- P (black, isothermal, 298 K): bulk modulus (experimental) 30.4 GPa
- BaO (Fm-3m, rock salt, adiabatic, Hill average of single-crystal constants, 296 K): bulk modulus (experimental) 73.97 GPa
- CaO (Fm-3m, rock salt, adiabatic, 273 K): bulk modulus (experimental) 108.7 GPa
- FeS (FeS IV (HPP), high-pressure phase, EOS fit extrapolated to 0.1 MPa, K' fixed at 4, 600 K): bulk modulus (experimental) 62.5 GPa
- CaSiO3 (perovskite, extrapolated to zero pressure (unquenchable phase), K0' fixed at 4, 298 K): bulk modulus (experimental) 246 GPa
- SiC (ceramic, sintered, 1673 K): bulk modulus (experimental) 186 GPa
- Mg0.06Fe0.94O (magnesiowüstite, isothermal, from equation-of-state fit): bulk modulus (experimental) 155.3 GPa
- BaTiO3 (polycrystal, tetragonal, 293 K): bulk modulus (experimental) 177 GPa
- La0.83Sr0.17MnO3 (zero field, below 285 K structural transition, 270 K): bulk modulus (experimental) 138 GPa
- ZnSe (F-43m, cubic ZnS type, mean cation polyhedral modulus, equals crystal's by symmetry): bulk modulus (experimental) 60 GPa
- C (graphite, crystalline graphite): bulk modulus (experimental) 34 GPa
- Ni2MnGa (Fm-3m, L2_1): bulk modulus (experimental) 146 GPa
- KF (adiabatic): bulk modulus (experimental) 31.8 GPa
- Pb0.884Cd0.116Te (Fm-3m, NaCl type, isothermal, second-order Birch-Murnaghan fit, K'=4 fixed, 296 K): bulk modulus (experimental) 33.5 GPa
- Co2SiO4 (isothermal, 298 K): bulk modulus (experimental) 147.1 GPa
- ZnS (F-43m, polycrystal, B3, 10 um grains, fit over 0 to 9 GPa): bulk modulus (experimental) 68 GPa
- CaCO3 (R-3c, calcite, Reuss value from measured single-crystal elastic constants, 160 K): bulk modulus (experimental) 76.4 GPa
- CoO (Fm-3m, rock salt, adiabatic, Hill average, 300 K): bulk modulus (experimental) 185.6 GPa
- Fe2SiO4 (Fd-3m, γ (spinel), adiabatic): bulk modulus (experimental) 205 GPa
- Al2SiO5 (Pnma, sillimanite, approximate value, isothermal): bulk modulus (experimental) 170 GPa
- Fe2O3 (R-3c, hematite): bulk modulus (experimental) 228 GPa
- Ge (Fd-3m, diamond, 300 K): bulk modulus (experimental) 71.3 GPa
- Fe (P63/mmc, hcp, high-pressure phase, third-order Birch-Murnaghan fit extrapolated to zero pressure, 298 K): bulk modulus (experimental) 129 GPa
- Co (P63/mmc, hcp, self-consistent average of single-crystal elastic constants, 298 K): bulk modulus (experimental) 190.3 GPa